Experimental results

## MgO (cubic, whisker)
Experimental results
density: 3.6 g/cm³

## CsI (298 K)
Experimental results
density: 4.5 g/cm³

## Ag (Fm-3m, specific gravity, pure Ag)
Experimental results
density: 10 g/cm³

## Sr6Ta2O11
Experimental results
density: 6.1 g/cm³

## MoSi2 (pore-free)
Experimental results
density: 6.2 g/cm³

## MoC (theoretical, from lattice parameters, 293 K)
Experimental results
density: 8.8 g/cm³

## BaGa2GeS6 (trigonal, X-ray density)
Experimental results
density: 3.9 g/cm³

## SrMg0.5W0.5O3 (perovskite, from unit-cell volume)
Experimental results
density: 6.5 g/cm³